Reported measurements

As measured, B (R-3m, β-rhombohedral, 298 K) is found to have a heat capacity of 11.1 J/(mol K). As measured, Ca (mean over range, 273 to 373 K) is found to have a heat capacity of 24.99 J/(mol K). As measured, KH2AsO4 (I-42d, tetragonal, 298 K) is found to have a heat capacity of 126.7 J/(mol K). As measured, Si (Fd-3m, diamond, 273 to 373 K) is found to have a heat capacity of 21.3 J/(mol K). ZnS (sphalerite) was studied experimentally, and its heat capacity equals 46.12 J/(mol K). As measured, PbO (298 K) is found to have a heat capacity of 45.8 J/(mol K). KCN (mean over 25-72 C, 298 to 345 K) was studied experimentally, and its heat capacity equals 65.7 J/(mol K). MnCl2 (298.15 K) was studied experimentally, and its heat capacity equals 73.01 J/(mol K). CaSiO3 (298 K) was studied experimentally, and its heat capacity equals 86.448 J/(mol K). Pr2O3 was studied experimentally, and its heat capacity equals 118 J/(mol K). As measured, Be (293 K) is found to have a heat capacity of 16.04 J/(mol K). In (mean over the temperature range, 273 to 383 K) was studied experimentally, and its heat capacity equals 27.3 J/(mol K). As measured, Si (298 K) is found to have a heat capacity of 19.7 J/(mol K). C (graphite, 298 K) was studied experimentally, and its heat capacity equals 8.527 J/(mol K). As measured, UO2(NO3)2(H2O)6 (298.15 K) is found to have a heat capacity of 468 J/(mol K). As measured, CaHPO4 (monetite, 298 K) is found to have a heat capacity of 110.04 J/(mol K). As measured, SnI4 (Pa-3, 298.15 K) is found to have a heat capacity of 132 J/(mol K). Pb (mean over range, 273 to 373 K) was studied experimentally, and its heat capacity equals 27.2 J/(mol K). Mg3Sb2 (298 K) was studied experimentally, and its heat capacity equals 124.6 J/(mol K). As measured, GaAs (listed as cv, 300 K) is found to have a heat capacity of 44.8 J/(mol K). Mg (hexagonal, 293 K) was studied experimentally, and its heat capacity equals 24.9 J/(mol K). Ag (293 K) was studied experimentally, and its heat capacity equals 25.24 J/(mol K). Al2O3 (ceramic) was studied experimentally, and its heat capacity equals 76.85 J/(mol K). As measured, ZnS (F-43m, sphalerite, 298 K) is found to have a heat capacity of 46.02 J/(mol K). As measured, AgCl (298 K) is found to have a heat capacity of 50.76 J/(mol K). As measured, Hg2Br2 (I4/mmm, 298 K) is found to have a heat capacity of 104.6 J/(mol K). As measured, U is found to have a heat capacity of 27.52 J/(mol K). As measured, Al is found to have a heat capacity of 24.16 J/(mol K). As measured, Si (metallic (crystalline), 291 K) is found to have a heat capacity of 20.1 J/(mol K). Se (α, standard reference state, 298.15 K) was studied experimentally, and its heat capacity equals 25.363 J/(mol K). ThO2 (thorianite, 293 K) was studied experimentally, and its heat capacity equals 60.6 J/(mol K). As measured, TiO2 (P42/mnm, rutile, 287 to 371 K) is found to have a heat capacity of 56.91 J/(mol K).